Values from experiment

compound	refractive index (experimental)
Al2O3 (at 643 nm)	1.7655
CaPb3Al2Si10O24(OH)6 (P63/mmc, at 589 nm, wickenburgite, in the basal plane)	1.6918
GaAs (F-43m, at 1150 nm, zincblende)	3.43
K2Ni(CN)4(H2O)3 (at 589 nm, greatest principal value)	1.5955